Table 7. Band gap of some solids
Material	Eg (eV)
ytterbium(II) telluride	1.8
YbAlB4	0
MgYb2S4	2.5
YbAgCu4	0